Laboratory data

## Li0.42Mg0.23Fe2.35O4 (powder, spinel)
Measured results
Curie temperature: 900 K

## TbMn6Sn5.46In0.54 (ferrimagnetic ordering, printed as Néel point)
Measured results
Curie temperature: 397 K

## Fe7S8 (pyrrhotite)
Measured results
Curie temperature: 593 K

## RuSr2GdCu2O8 (Ru1212, ferromagnetism in RuO2 layers, nominal oxygen content)
Measured results
Curie temperature: 135 K

## SmCo2.5Ni2.5
Measured results
Curie temperature: 508 K

## FeB (orthorhombic)
Measured results
Curie temperature: 598 K

## Cr2Te3 (film, 11.2 nm thick, CVD on mica)
Measured results
Curie temperature: 180 K

## La0.7Sr0.3MnO3 (film, approximate, +0.6% in-plane strain on SrTiO3)
Measured results
Curie temperature: 355 K

## Mg0.25Mn1.75SnO4 (Fd-3m, spinel, mean Mn valence 2.14)
Measured results
Curie temperature: 53 K

## Ni2MnGa (Fm-3m, L21 Heusler, stoichiometric, approximate)
Measured results
Curie temperature: 360 K

## UPdIn (P-62m, Fe2P type, loss of c-axis net moment; modulated antiferromagnetic phase above)
Measured results
Curie temperature: 8.5 K

## Dy (hexagonal, helimagnetic to ferromagnetic)
Measured results
Curie temperature: 85 K

## RuMnGa
Measured results
Curie temperature: 220 K

## La0.7Sr0.3Mn0.9Fe0.1O3 (polycrystal, nanocrystalline grains)
Measured results
Curie temperature: 264.82 K

## FeOOH (powder, feroxyhite (δ'), approximate, large crystallites, synthetic)
Measured results
Curie temperature: 450 K

## SrFe12O19 (ceramic, Grade 8 sintered magnet)
Measured results
Curie temperature: 720 K

## RbNiF3 (P63/mmc, 6H, ferrimagnetic ordering)
Measured results
Curie temperature: 139 K

## Pm (P63/mmc, dhcp, weak ferromagnetism, 147Pm, no magnetic order seen in diffraction)
Measured results
Curie temperature: 98 K

## Sc3In (hexagonal)
Measured results
Curie temperature: 7.5 K

## GdCo9Si2
Measured results
Curie temperature: 483 K

## Eu8Ga16Ge30 (I-43m, type-VIII clathrate, approximate value)
Measured results
Curie temperature: 13 K

## La0.60Ba0.40Fe0.10Mn0.90O3 (perovskite, at 0.05 T)
Measured results
Curie temperature: 181 K

## PdMnSb (F-43m, C1b)
Measured results
Curie temperature: 500 K

## Zn0.9Mn0.1O
Measured results
Curie temperature: 30 K